Experimental results

[experimental] Ge (acceptor, fourth Au level, for Au): defect level below the conduction band = 0.04 eV
[experimental] GaN (film, acceptor, neutron irradiated, N interstitial-related, for N interstitial): defect level below the conduction band = 1 eV
[experimental] Si (E center, electron-irradiated n-type collector, for vacancy-phosphorus complex): defect level below the conduction band = 0.44 eV
[experimental] Si (donor, 0/+, for P): defect level below the conduction band = 0.045 eV